MgO (substrate) by measurement -> linear thermal expansion coefficient 12 10⁻⁶/K
U (alpha, orthorhombic, along b, 273 to 935 K) by measurement -> linear thermal expansion coefficient -8.7 10⁻⁶/K
Ag (Fm-3m, fcc, 298 K) by measurement -> linear thermal expansion coefficient 19 10⁻⁶/K
La0.18Y1.82O3 (273 to 1000 K) by measurement -> linear thermal expansion coefficient 7.5 10⁻⁶/K
CdS (P63mc, wurtzite, along a, 300 K) by measurement -> linear thermal expansion coefficient 5 10⁻⁶/K
Al2O3 (ceramic, 99.5% alumina, commercial grade, 298 to 473 K) by measurement -> linear thermal expansion coefficient 6.3 10⁻⁶/K
Bi (mean over crystal directions, 313 K) by measurement -> linear thermal expansion coefficient 13 10⁻⁶/K
Fe (Im-3m, alpha (bcc), 99.9+% purity, 293 to 373 K) by measurement -> linear thermal expansion coefficient 12 10⁻⁶/K
C (Fd-3m, diamond, mean up to 200 C) by measurement -> linear thermal expansion coefficient 1.1 10⁻⁶/K
CsBr (Pm-3m, CsCl structure, 270 K) by measurement -> linear thermal expansion coefficient 47 10⁻⁶/K
MoBe12 (polycrystal, 300 to 1255 K) by measurement -> linear thermal expansion coefficient 15 10⁻⁶/K
Al2O3 (ceramic, 99+% Al2O3 ceramic, 298 to 973 K) by measurement -> linear thermal expansion coefficient 8 10⁻⁶/K
Be (along c, 283 K) by measurement -> linear thermal expansion coefficient 8.6 10⁻⁶/K
Zr (α, 800 K) by measurement -> linear thermal expansion coefficient 7.3 10⁻⁶/K
Pb (commercial purity, typical value, 298 K) by measurement -> linear thermal expansion coefficient 29 10⁻⁶/K
La0.6Sr0.4Co0.2Fe0.8O3 (ceramic, oxygen-deficient (3-delta), 298 to 698 K) by measurement -> linear thermal expansion coefficient 16 10⁻⁶/K
Pb (commercially pure) by measurement -> linear thermal expansion coefficient 27 10⁻⁶/K
ThO2 (cubic) by measurement -> linear thermal expansion coefficient 9.5 10⁻⁶/K
WSi2 (ceramic, mean up to 1783 K) by measurement -> linear thermal expansion coefficient 8.4 10⁻⁶/K
Al6Si2O13 (mullite, along a, 573 to 1273 K) by measurement -> linear thermal expansion coefficient 3.9 10⁻⁶/K
Fe (Im-3m, α, bcc, 273 to 573 K) by measurement -> linear thermal expansion coefficient 13 10⁻⁶/K
YSi (approximate, 573 to 703 K) by measurement -> linear thermal expansion coefficient 8 10⁻⁶/K
H2O (P63/mmc, ice Ih, 273.15 K) by measurement -> linear thermal expansion coefficient 55 10⁻⁶/K
La3S4 by measurement -> linear thermal expansion coefficient 11 10⁻⁶/K
Bi (along a, 100 K) by measurement -> linear thermal expansion coefficient 9.9 10⁻⁶/K
SrMo0.9Cr0.1O3 (perovskite, oxygen-deficient, in 5% H2-N2, 673 to 1123 K) by measurement -> linear thermal expansion coefficient 13 10⁻⁶/K
Au (bulk reference, 255 K) by measurement -> linear thermal expansion coefficient 14 10⁻⁶/K
TiO2 (in the basal plane, 300 K) by measurement -> linear thermal expansion coefficient 6.9 10⁻⁶/K
FeF2 (P42/mnm, rutile, in the basal plane, 298 K) by measurement -> linear thermal expansion coefficient 17 10⁻⁶/K
SrCu3Fe4O12 (cubic AA'3B4O12 perovskite, 170 to 270 K) by measurement -> linear thermal expansion coefficient -23 10⁻⁶/K
AlN (ceramic) by measurement -> linear thermal expansion coefficient 4.8 10⁻⁶/K
Ag (100 K) by measurement -> linear thermal expansion coefficient 14 10⁻⁶/K